formula	resistivity (measured) [μΩ cm]
Fe0.894Cr0.100Mo0.006 (polycrystal, bcc, normalized at 1310 K, 300 K)	39
Cu0.9903Zn0.0097 (273 K)	1.8
Cu (annealed standard, 293 K)	1.7
Ag0.5968Pd0.4032 (400 K)	22
TbB6 (ceramic, hot-pressed, extrapolated to zero porosity, 298 K)	19
Al (200 K)	1.6
Al (298 K)	2.8
Y (P63/mmc, α, hcp, in the basal plane, 298 K)	72
Ta (2773 K)	102
Cs (293 K)	20
Zn (hexagonal, along c, 298 K)	6.1
Ni0.947Mn0.053 (nominal 5 wt% Mn, 273 K)	18
Nb (99.53 wt% Nb, 0.35 wt% Ta, 293 K)	16
Rh (ideal, residual resistivity subtracted, 295 K)	4.8
W (average value for heating conductor, 773 K)	18
Cu (1173 K)	8.5
Cu (90 K)	0.3
TiN (Fm-3m, NaCl type)	17
Cu (commercial purity, 99.90% Cu)	1.7
Cu0.656Zn0.344 (composition converted from weight percent)	6.4
Al (near room temperature, 298 K)	2.7
Cu (polycrystal, electrodeposited, pyrophosphate bath, fine-grained)	1.7
Cd (P63/mmc, hcp, 173 K)	4.8
Zn (hcp, 293 K)	5.8